By experiment, one obtains for Zr3N4 (I-43d, Th3P4 type, 4 shorter of 8 bonds, for Zr-N) a bond length of 2.2 Å.
Measurements on AgCN (for Ag-C) yield a bond length of 2.1 Å.
Measurements on HgI2 (red, tetrahedral, for Hg-I) yield a bond length of 2.8 Å.
By experiment, one obtains for U (Im-3m, bcc, for U-U, 1078 K) a bond length of 3.1 Å.
By experiment, one obtains for BaCrO3 (P63/mmc, 14H, Cr(4)-O(3), for Cr-O) a bond length of 2 Å.
By experiment, one obtains for Ca2IAs (for Ca-I) a bond length of 3.4 Å.
By experiment, one obtains for TiS3 (P21/m, ZrSe3 type, variant B, for S-S) a bond length of 2 Å.
By experiment, one obtains for CrS (monoclinic mC8, four short bonds of distorted octahedron, for Cr-S) a bond length of 2.4 Å.
By experiment, one obtains for CoS (P63/mmc, NiAs type, for Co-S) a bond length of 2.3 Å.
Measurements on CdTe (F-43m, zincblende, for Cd-Te) yield a bond length of 2.8 Å.
Measurements on Rb3CO3F (R-3c, for C-O) yield a bond length of 1.3 Å.
Measurements on CeO2 (for Ce-O, 300 K) yield a bond length of 2.3 Å.
By experiment, one obtains for InAs (for In-As) a bond length of 2.6 Å.
Measurements on CrO2 (4 longer bonds of CrO6 octahedron, for Cr-O) yield a bond length of 1.9 Å.
By experiment, one obtains for La2Zr2O7 (Fd-3m, pyrochlore, 6-fold Zr, for Zr-O) a bond length of 2.1 Å.
By experiment, one obtains for SiC (F-43m, zincblende, for Si-C) a bond length of 1.9 Å.
Measurements on FeO (for Fe-O) yield a bond length of 2.2 Å.
Measurements on CaPO3F(H2O)2 (P-1, to O(2) site, for P-O) yield a bond length of 1.5 Å.
By experiment, one obtains for La (P63/mmc, A3 (hexagonal closest-packed), for La-La) a bond length of 3.7 Å.
Measurements on Ca2Si5N8 (Cc, shortest Ca(1)-N bond, Ca(1)-N(2), for Ca-N) yield a bond length of 2.3 Å.
Measurements on FeSiO3 (ferrosilite, mean of 6 bonds, M1 site, for Fe-O) yield a bond length of 2.1 Å.
By experiment, one obtains for KAg5S3 (P-62c, linearly coordinated Ag, for Ag-S) a bond length of 2.4 Å.
Measurements on RhAs3 (Im-3, skutterudite, shorter edge of rectangular anion ring, for As-As, 298 K) yield a bond length of 2.5 Å.
By experiment, one obtains for BN (F-43m, cubic (sphalerite), for B-N) a bond length of 1.6 Å.